Values from experiment

Be (P63/mmc, polycrystal, hcp α, 99.9% pure, 300 K) was studied experimentally, and its thermal conductivity equals 215 W/(m K).
BeO (ceramic) was studied experimentally, and its thermal conductivity equals 227 W/(m K).
As measured, TiSi2 (293 K) is found to have a thermal conductivity of 46.4 W/(m K).
As measured, Gd is found to have a thermal conductivity of 9.08 W/(m K).